In0.14Ga0.86As (direct, 300 K) was studied experimentally, and its band gap equals 1.15 eV. As measured, RbCaF3 (perovskite, impurity luminescence excitation spectrum) is found to have a band gap of 10.8 eV. As measured, PbS (direct, near 0 K, 0 K) is found to have a band gap of 0.29 eV. Ag2Se (P212121, β (orthorhombic), 0 K) was studied experimentally, and its band gap equals 0.07 eV. SnO2 (approximate) was studied experimentally, and its band gap equals 3.5 eV. As measured, RbNdTa2O7 (powder) is found to have a band gap of 4.54 eV. As measured, Ga0.73In0.27P (at direct-indirect crossover composition) is found to have a band gap of 2.24 eV. BiOCl (P4/nmm, matlockite (PbFCl type), approximate) was studied experimentally, and its band gap equals 3.4 eV. LuN (Fm-3m, rock-salt) was studied experimentally, and its band gap equals 1.55 eV. As measured, Cu2CdSnSe4 is found to have a band gap of 0.96 eV. CdTe (direct) was studied experimentally, and its band gap equals 1.45 eV. GaS was studied experimentally, and its band gap equals 2.5 eV. GaTlSnS4 (α, monoclinic) was studied experimentally, and its band gap equals 2.49 eV. BN (F-43m, cubic) was studied experimentally, and its band gap equals 6.5 eV. HgS (α, cinnabar) was studied experimentally, and its band gap equals 2.25 eV. KCaF3 was studied experimentally, and its band gap equals 10.86 eV. As measured, LiIO3 (298 K) is found to have a band gap of 4.37 eV. Pb0.8Sn0.2Te (Fm-3m, NaCl type, direct, at L, 300 K) was studied experimentally, and its band gap equals 0.2 eV. As measured, BiI3 (rhombohedral, indirect) is found to have a band gap of 1.78 eV. LiCl was studied experimentally, and its band gap equals 9.33 eV. B (300 K) was studied experimentally, and its band gap equals 1.4 eV. As measured, BN (P63/mmc, hexagonal (h-BN), approximate value) is found to have a band gap of 6.5 eV. As measured, BiNbO4 is found to have a band gap of 3.5 eV. PbSe (Fm-3m, rock salt, direct, at zone edge along <111>, 77 K) was studied experimentally, and its band gap equals 0.17 eV.